Experimental results

[experimental] Ce2RhIn8: magnetic order = antiferromagnetic
[experimental] Ca2FeMoO6 (ordered perovskite): magnetic order = ferrimagnetic
[experimental] Fe2O3 (R-3c, haematite (α), weak parasitic ferromagnetism above 250 K): magnetic order = antiferromagnetic
[experimental] GdBrH0.67: magnetic order = antiferromagnetic
[experimental] Gd2Ni17 (P63/mmc, Th2Ni17 type): magnetic order = ferrimagnetic
[experimental] FeOOH (goethite (α), with defect ferromagnetism): magnetic order = antiferromagnetic
[experimental] GdPb3: magnetic order = antiferromagnetic
[experimental] YBaCuFeO5 (powder, highly Fe/Cu-ordered crushed crystal; coexisting collinear k=(1/2,1/2,1/2) and (1/2,1/2,0) phases, 10 K): magnetic order = antiferromagnetic
[experimental] Ca2MnWO6: magnetic order = antiferromagnetic
[experimental] Mn1.80Co0.20Sb (ferrimagnetic above about 160 K): magnetic order = antiferromagnetic
[experimental] Y0.75La0.25TiO3: magnetic order = ferromagnetic
[experimental] ErBa2Cu4O8 (powder, 3-D Er ordering): magnetic order = antiferromagnetic
[experimental] KFeF3 (perovskite): magnetic order = antiferromagnetic
[experimental] SrFe0.8Co0.2O2.5 (powder, brownmillerite, moments along c axis): magnetic order = antiferromagnetic
[experimental] Pd3Fe (polycrystal, atomically ordered): magnetic order = ferromagnetic
[experimental] Pr0.7Ca0.3MnO3 (perovskite, charge-ordered insulating state, spin-canted at low temperature): magnetic order = antiferromagnetic
[experimental] LaCo2P2 (I4/mmm, ThCr2Si2 type): magnetic order = ferromagnetic
[experimental] DyCu6Al6 (I4/mmm, ThMn12 type): magnetic order = antiferromagnetic
[experimental] Nd2CuO4 (T'): magnetic order = antiferromagnetic
[experimental] GdBa2Cu3O7 (Gd sublattice; oxygen content nominal): magnetic order = antiferromagnetic
[experimental] Cu2MnAl (disordered form): magnetic order = antiferromagnetic
[experimental] FePSe3 (R3, FePSe3 type): magnetic order = antiferromagnetic
[experimental] SrHo2O4 (Pnma, powder, CaFe2O4 type): magnetic order = antiferromagnetic
[experimental] Ni72Fe18Rh10: magnetic order = ferromagnetic